Experimental results

Experiments find that Ti0.9Sc0.1NiSn (half-Heusler, 90 K) has a Seebeck coefficient of 30 μV/K. Experiment gives Mo (700 K) a Seebeck coefficient of 14.94 μV/K. Experiment gives Si (1e+18 carriers per cm³, p-type, B-doped, density is acceptor concentration) a Seebeck coefficient of 1000 μV/K. Experiment gives Mg (older Pb reference scale, 300 K) a Seebeck coefficient of -1.46 μV/K. Experiments find that Cu2S (7.4e+19 carriers per cm³, p-type, 300 K) has a Seebeck coefficient of 90 μV/K. Experiment gives Cr11Ge19 (300 K) a Seebeck coefficient of 32 μV/K. Experiments find that CoSi has a Seebeck coefficient of -90 μV/K. Experiment gives InP (polycrystal, 9e+17 carriers per cm³, n-type, 300 K) a Seebeck coefficient of -210 μV/K. Experiments find that Co3Sn2S2 (R-3m, shandite, approximate value, 300 K) has a Seebeck coefficient of -50 μV/K. Experiment gives Cu a Seebeck coefficient of 2 μV/K. Experiment gives V (polycrystal, 75 K) a Seebeck coefficient of 3 μV/K. Experiments find that Re (polycrystal, 1650 K) has a Seebeck coefficient of 7 μV/K. Experiments find that Sb (R-3m, rhombohedral, 298 K) has a Seebeck coefficient of 40 μV/K. Experiment gives Nb (473 K) a Seebeck coefficient of -1.6 μV/K. Experiment gives Nd (300 K) a Seebeck coefficient of -2.3 μV/K. Experiment gives Ti0.8Hf0.2NiSn0.99Sb0.01 (polycrystal, 4.6e+20 carriers per cm³, half-Heusler, n-type, Sb-doped, 298 K) a Seebeck coefficient of -110 μV/K. Experiments find that Ce3Pd20Si6 (Fm-3m, approximate value, somewhat above 20 K) has a Seebeck coefficient of 45 μV/K. Experiment gives Al70Ni15Co15 (decagonal quasicrystal, in quasiperiodic plane, in the basal plane, 298 K) a Seebeck coefficient of -2.5 μV/K. Experiments find that Nb (1000 K) has a Seebeck coefficient of 0.45 μV/K. Experiment gives Al64Cu20Co15Si1 (decagonal quasicrystal, in quasiperiodic plane, in the basal plane, 298 K) a Seebeck coefficient of -4.5 μV/K. Experiments find that TaC (298 K) has a Seebeck coefficient of -5 μV/K. Experiments find that Ni (1273 K) has a Seebeck coefficient of -35.4 μV/K. Experiment gives Ni0.76Al0.24 (800 K) a Seebeck coefficient of -0.4 μV/K. Experiment gives Ni0.98Rh0.02 a Seebeck coefficient of -15 μV/K. Experiments find that Gd2C (293 K) has a Seebeck coefficient of -7 μV/K. Experiment gives ZnSb (polycrystal, 4.9e+18 carriers per cm³, Sn-doped, p-type) a Seebeck coefficient of 250 μV/K. Experiments find that Na (mean over range; scale has Pb near zero, 273 to 373 K) has a Seebeck coefficient of -6.5 μV/K. Experiments find that Fe (99.95% pure, 473 K) has a Seebeck coefficient of 6 μV/K. Experiments find that Bi2S3 (ceramic, 2.3e+16 carriers per cm³, undoped, n-type, 94.2% dense; carrier density at room temperature, 523 K) has a Seebeck coefficient of -514 μV/K. Experiment gives Tl5Te3 (I4/mcm, tetragonal, semimetallic, 298 K) a Seebeck coefficient of 25 μV/K. Experiments find that SnTe (4e+19 carriers per cm³, p-type, approximate carrier density, 298 K) has a Seebeck coefficient of 25 μV/K. Experiments find that Nb (polycrystal, 75 K) has a Seebeck coefficient of 3.1 μV/K.